Measurements on SnF2 (3d5/2, C 1s read at 285.7 eV, for Sn) yield a core-level binding energy of 487.2 eV.